Reported measurements

Al2O3 (corundum) | measured | melting point 2303 K
Cu2GeS3 (melting or peritectic decomposition) | measured | melting point 1229 K
CdCl2 (trigonal) | measured | melting point 841.7 K
V | measured | melting point 2172 K
NbB | measured | melting point 3190 K
Cs0.5Rb0.5 (congruent minimum of solid solution) | measured | melting point 282 K
CaTiO3 (perovskite) | measured | melting point 2248 K
PbO | measured | melting point 1161 K
Ga | measured | melting point 301.8 K
Al(BrO3)3(H2O)9 | measured | melting point 335.15 K
W (approximate value) | measured | melting point 3680 K
SiF4 (triple point) | measured | melting point 182.9 K
GaAs (F-43m, sphalerite, congruent) | measured | melting point 1510 K
MgTeO3 | measured | melting point 1123 K
Ti2P | measured | melting point 2193 K
Cs3NdI6 | measured | melting point 966 K